Measured properties

Task: give the experimental result for LiZnP.
Answer: melting point 1120 K